composition & method & ferroelectric Curie temperature [°C] \\
\hline
(Ba0.84Ca0.15Sr0.01)(Zr0.09Ti0.9Sn0.01)O3 (ceramic) & experiment & 83 \\
LiNbO3 (R3c, ceramic, approximate) & experiment & 1140 \\
Bi3NbTiO9 (ceramic, Aurivillius, textured 70%, hot pressed) & experiment & 907 \\
BaTiO3 (ceramic, dry-route powder) & experiment & 124 \\
BaTiO3 (ceramic, tetragonal perovskite) & experiment & 120 \\
NaVO3 (Cc, ferroelectric monoclinic) & experiment & 380 \\
K0.45Na0.55NbO3 (ceramic, perovskite, 0.5 mol% K4CuNb8O23-doped, textured, F001 95%) & experiment & 401 \\
NaH3(SeO3)2 (α to β transition) & experiment & -79 \\
Eu2GeSe4 & experiment & 347 \\
K0.5Na0.5NbO3 (ceramic, perovskite, tetragonal-cubic transition) & experiment & 410 \\
PbYb0.25Nb0.25Ti0.5O3 (perovskite, approximate, at morphotropic phase boundary) & experiment & 360 \\
Bi0.5Na0.5TiO3 (ceramic, approximate) & experiment & 320 \\
LiTaO3 (stoichiometric, Li/(Li+Ta) about 0.5, vapor-transport-equilibrated) & experiment & 701 \\
Ba0.95Ca0.05Ti0.95Sn0.05O3 (ceramic, approximate, conventional ball milling) & experiment & 75 \\
Sb5O7I (6MA1 (delta)) & experiment & 195 \\
Cu3B7O13Cl (boracite) & experiment & 92 \\
NH4HSO4 (upper Curie point; ferroelectric only between -119 and -3 C) & experiment & -3 \\
Sr2Bi4Ti5O18 (ceramic, five-layer Aurivillius, co-precipitation) & experiment & 260 \\
K3Sr3WNb9O30 (tungsten-bronze type, ferroelectricity marked uncertain) & experiment & 70 \\
Bi4Ti3O12 (ferroelectric monoclinic) & experiment & 675 \\
K0.5Na0.5NbO3 (tetragonal to cubic transition, from permittivity) & experiment & 410 \\
BaTiO3 (tetragonal to cubic, on heating) & experiment & 121.4 \\
LiTaO3 (approximate) & experiment & 665 \\
BaTiO3 (ceramic, perovskite, tetragonal below the transition) & experiment & 120 \\